Values from experiment

Task: give the experimental result for Fe1.72Cr1.28O4 (Fd-3m, spinel).
Answer: unit cell a = 8.406 Å

Q: What unit cell has been measured for K0.66Sn4.82Bi11.18Se22?
A: a = 15.777 Å, b = 4.167 Å, c = 17.358 Å.

Task: give the experimental result for SiO2 (β phase, hexagonal).
Answer: unit cell a = 5.01 Å, c = 5.47 Å

Q: What unit cell has been measured for Mo3N (powder, face-centred tetragonal)?
A: a = 4.18 Å, c = 4.02 Å.

Q: What unit cell has been measured for Y2(OH)4SO4 (powder)?
A: a = 13.854 Å, b = 3.57 Å, c = 6.232 Å.

Q: What unit cell has been measured for HgS (α)?
A: a = 4.15 Å, c = 9.5 Å.

Q: What unit cell has been measured for ZrSe3?
A: b = 3.749 Å, c = 9.444 Å.

Q: What unit cell has been measured for YAlO3 (perovskite, pseudocubic one-formula cell)?
A: a = 3.68 Å.

Q: What unit cell has been measured for Na0.58WO3 (cubic)?
A: a = 3.832 Å.

Task: give the experimental result for ThSi (FeB type).
Answer: unit cell a = 5.89 Å, b = 7.88 Å, c = 4.15 Å

Q: What unit cell has been measured for Pr6Al3.33Se14 (hexagonal Ce6Al3.33S14 type)?
A: a = 10.28 Å, c = 6.2 Å.

Q: What unit cell has been measured for BaMnGaF7 (BaMnGaF7 type)?
A: a = 13.808 Å, b = 5.308 Å, c = 14.688 Å.

Q: What unit cell has been measured for LiCr1.5Sb0.5O4 (spinel)?
A: a = 8.37 Å.

Q: What unit cell has been measured for Au5Zn3 (orthorhombic)?
A: a = 6.345 Å, b = 8.971 Å, c = 4.486 Å.

Task: give the experimental result for Ca5(PO4)3OH (powder, hydroxyapatite, autoclaved, then ignited at 900 C).
Answer: unit cell a = 9.421 Å, c = 6.881 Å

Q: What unit cell has been measured for Pb4Sb6S13 (triclinic, synthetic, hydrothermal)?
A: a = 16.56 Å, b = 17.69 Å, c = 3.982 Å.

Q: What unit cell has been measured for Ga2Lu (KHg2 type)?
A: b = 4.185 Å, c = 8.044 Å.

Q: What unit cell has been measured for Na16Ca16(AlO2)48(SiO2)72(H2O)64 (mesolite)?
A: a = 18.43 Å, b = 56.45 Å, c = 6.55 Å.

Q: What unit cell has been measured for GdB6 (Pm-3m, CaB6 type (D21))?
A: a = 4.13 Å.

Task: give the experimental result for Ba2Ca3Cu4O10 (I4/mmm).
Answer: unit cell a = 3.85 Å

Task: give the experimental result for Ba(Tm0.5Nb0.5)O3 (perovskite, (NH4)3FeF6 structure).
Answer: unit cell a = 8.408 Å

Q: What unit cell has been measured for Na (4.2 K)?
A: a = 4.225 Å.

Task: give the experimental result for Na3Sc2(PO4)3 (rhombohedral).
Answer: unit cell a = 8.927 Å, c = 22.34 Å

Task: give the experimental result for (NH4)2BeF4 (basic subcell, true cell has doubled c, 298 K).
Answer: unit cell c = 5.89 Å

Task: give the experimental result for PuI3 (PuBr3 type).
Answer: unit cell a = 4.33 Å, b = 13.95 Å, c = 9.96 Å

Q: What unit cell has been measured for Tb2Ti2O7 (Fd-3m, powder, pyrochlore, low-temperature plateau, crushed single crystal, 4 to 25 K)?
A: a = 10.137 Å.

Task: give the experimental result for Na0.68TiSe2.
Answer: unit cell a = 3.593 Å

Q: What unit cell has been measured for RhSi (P213, FeSi type (B20))?
A: a = 4.675 Å.

Q: What unit cell has been measured for KCa4F(Si4O10)2(H2O)8 (apophyllite)?
A: a = 9 Å, c = 15.84 Å.

Task: give the experimental result for NbB2 (P6/mmm, AlB2 type).
Answer: unit cell a = 3.089 Å, c = 3.303 Å

Task: give the experimental result for HgI2 (yellow, HgBr2 type, orthorhombic).
Answer: unit cell a = 4.674 Å

Task: give the experimental result for Tl2Ba2CaCu2O8 (Tl-2212).
Answer: unit cell c = 29.32 Å